Reported measurements

U (γ, for H, 1023 to 1273 K) | experimental | activation energy of diffusion 0.49436 eV
CuI (polycrystal, α, for Cu) | experimental | activation energy of diffusion 0.25 eV
Si (interstitial oxygen, migration enthalpy, for O) | experimental | activation energy of diffusion 2.53 eV
InSb (for S) | experimental | activation energy of diffusion 1.4 eV
SiO2 (amorphous, for H2O) | experimental | activation energy of diffusion 0.86 eV
GaAs (for Fe, 1023 to 1323 K) | experimental | activation energy of diffusion 2.32 eV
Ge (for Ge) | experimental | activation energy of diffusion 3 eV
Ni (for H, 358 to 438 K) | experimental | activation energy of diffusion 0.3773 eV
LiGa (for Li) | experimental | activation energy of diffusion 0.11 eV
TiC (for Ti) | experimental | activation energy of diffusion 6.4309 eV
KAlSi3O8 (adularia, for O, 673 to 973 K) | experimental | activation energy of diffusion 1.28 eV
Ag (tracer, for In) | experimental | activation energy of diffusion 1.7619 eV
V (bcc, for H) | experimental | activation energy of diffusion 0.045 eV
GaSb (intrinsic, for Sb, 923 to 973 K) | experimental | activation energy of diffusion 3.44 eV
Na (bcc, for Au) | experimental | activation energy of diffusion 0.1 eV
U (α, for H, 723 to 923 K) | experimental | activation energy of diffusion 0.48004 eV